Measured properties

## Sb (at 488 nm)
Experimental results
refractive index: 2.5

## KCl (at 1179 nm, sylvine)
Experimental results
refractive index: 1.478

## (CaO)3Al2O3(CaSO4)3(H2O)31 (at 589 nm, ettringite, along c)
Experimental results
refractive index: 1.458

## H2O (at 1e+07 nm, ice, 213 K)
Experimental results
refractive index: 1.7773

## Na2SO3 (at 589 nm, along c, 298 K)
Experimental results
refractive index: 1.515

## Y2O3 (film, approximate)
Experimental results
refractive index: 1.8

## Al2O3 (sapphire, visible)
Experimental results
refractive index: 1.764

## BaCa12(SiO4)4(PO4)2F2O (at 589 nm, ariegilatite, in the basal plane)
Experimental results
refractive index: 1.65

## La(OH)3 (at 589 nm, along c)
Experimental results
refractive index: 1.768

## MgF2 (high-frequency electronic limit, n infinity, in the basal plane)
Experimental results
refractive index: 1.3734

## Cu(UO2)2(AsO4)2(H2O)10 (at 589 nm, zeunerite, in the basal plane)
Experimental results
refractive index: 1.61

## Ca10(PO4)6(OH)2 (hydroxylapatite, in the basal plane)
Experimental results
refractive index: 1.649